## PbS (at 546 nm, galena)
Measured results
reflectance: 43.1 %

## In2O3 (film, at 10000 nm, Sn-doped, RF sputtered)
Measured results
reflectance: 93 %